composition, source, monoclinic angle β [°]
Nd3Fe24.5Cr4.5H5.0 (powder), measured, 97.07
SmP5O14 (type I), measured, 90.41